Si (for P) was studied experimentally, and its diffusion prefactor D0 equals 5.3 cm²/s.
Cu (for Ni, 613 to 950 K) was studied experimentally, and its diffusion prefactor D0 equals 0.76 cm²/s.